Task: give the experimental result for SiO2 (quartz, specific gravity).
Answer: density 2.66 g/cm³

Task: give the experimental result for NaBr (given as specific gravity).
Answer: density 3.205 g/cm³

Task: give the experimental result for MoO3 (orthorhombic).
Answer: density 4.7 g/cm³

Q: What density has been measured for RhGe4 (experimental, not X-ray)?
A: 7.5 g/cm³.

Task: give the experimental result for Li2MnSnS4 (β, monoclinic, X-ray density).
Answer: density 2.981 g/cm³

Task: give the experimental result for Ca10.5(SiO4)2(PO4)3(SO4)F2 (hexagonal, calculated from X-ray cell).
Answer: density 3.23 g/cm³

Task: give the experimental result for Pd0.8916Ir0.1084.
Answer: density 13.5 g/cm³

Q: What density has been measured for Gd2S3 (γ)?
A: 6.06 g/cm³.

Q: What density has been measured for CaAl3(PO4)2(OH)5(H2O) (crandallite)?
A: 2.78 g/cm³.

Q: What density has been measured for BaB6?
A: 4.35 g/cm³.

Task: give the experimental result for K2HfF6 (C2/c, monoclinic).
Answer: density 4.76 g/cm³

Q: What density has been measured for CaFe3(Si2O7)O(OH) (ilvaite)?
A: 4.02 g/cm³.

Q: What density has been measured for AlPO4(H2O)2 (Pbca, variscite, calculated from X-ray cell)?
A: 2.61 g/cm³.

Task: give the experimental result for Gd0.556Mg0.67Al10.33O17 (β''-Al2O3).
Answer: density 3.59 g/cm³

Task: give the experimental result for Mn3(AsO4)(OH)4 (Pnma, flinkite, calculated from X-ray cell).
Answer: density 3.76 g/cm³

Q: What density has been measured for Ca3Al2(SiO4)3 (Ia-3d, garnet, natural hessonite with Fe and Mn, specific gravity)?
A: 3.65 g/cm³.